compound	bond length (experimental) [Å]
CdS (for Cd-S)	2.5
La0.8Sr0.2FeO3 (Fe-O1 bond, for Fe-O)	2
KF (Fm-3m, rock-salt, for K-F, 0 K)	2.7
KH2PO4 (P-O in phosphate group, for P-O)	1.5
Pd78Si22 (amorphous, glass, 22.1 at% Si, for Pd-Si)	2.4
TiO2 (P42/mnm, rutile, four equal bonds of MX6 octahedron, for Ti-O, 15 K)	1.9
Al2Be3Si6O18 (mean Si-O distance in the silicate tetrahedra, for Si-O)	1.6
CoO (for Co-O)	2.1
SrI2 (Pbca, SrI2-I orthorhombic, mean distance to I2 site, for Sr-I)	3.4
KSrBP2O8 (I-42d, terminal P-O(1) bond, for P-O)	1.5
HoCuSi (P63/mmc, Ni2In (ZrBeSi) type, for Ho-Cu)	3
NaInS2 (R-3m, α-NaFeO2 type, octahedral In, for In-S)	2.6